For BaPtSi3, the bandgap is zero. Take the bandgap of Pr2O3 to be approximately 3.8 eV.